Measurements on FeO (self-diffusion, metal-deficient Fe1-yO, for Fe, 1073 K) yield a diffusion coefficient of 1.3e-08 cm²/s.
Measurements on V (for H, 298 K) yield a diffusion coefficient of 5e-05 cm²/s.
By experiment, one obtains for AgBr (for S, 653 K) a diffusion coefficient of 1e-10 cm²/s.
By experiment, one obtains for Ag0.95Cd0.05 (for Cd, 1073 K) a diffusion coefficient of 1.3e-09 cm²/s.